Laboratory data

[measured] KBr (from heat capacity near T = half theta, calorimetric): Debye temperature = 180 K
[measured] Sn (white, low-temperature limit, calorimetric): Debye temperature = 200 K
[measured] GaAs (F-43m, zinc blende, elastic): Debye temperature = 348 K
[measured] SiC (F-43m, 3C): Debye temperature = 1093 K
[measured] V3Si (film, Bloch-Grüneisen fit with parallel resistor, resistivity): Debye temperature = 299 K
[measured] MgB2 (calorimetric): Debye temperature = 1050 K
[measured] TlCl0.7Br0.3 (Pm-3m, CsCl type, diffraction, 298 K): Debye temperature = 97 K
[measured] Pd (low-temperature value): Debye temperature = 274 K
[measured] Zn (hcp): Debye temperature = 309 K
[measured] Er (at 0 K, elastic): Debye temperature = 188 K
[measured] Na (Debye fit near T = 0.3 theta, calorimetric): Debye temperature = 150 K
[measured] InP (cubic, 300 K): Debye temperature = 420 K
[measured] Fe: Debye temperature = 470 K
[measured] Pd (approximate value): Debye temperature = 290 K
[measured] CuGe2P3 (elastic): Debye temperature = 429 K
[measured] Tb (calorimetric): Debye temperature = 158 K
[measured] KF (cubic): Debye temperature = 336 K
[measured] Au (from low-temperature T^3 heat capacity, calorimetric): Debye temperature = 164 K
[measured] Bi (chosen to fit specific heat at 100-300 K, calorimetric, 100 to 300 K): Debye temperature = 110 K
[measured] CuCl (F-43m, zincblende, low-temperature limit, calorimetric): Debye temperature = 179 K
[measured] Ca (mostly from low-temperature calorimetry): Debye temperature = 230 K
[measured] B6As (R-3m, boron carbide type, rhombohedral, elastic): Debye temperature = 940 K
[measured] Ca0.1Sr0.9F2 (diffraction): Debye temperature = 317 K
[measured] Zr (low-temperature value): Debye temperature = 291 K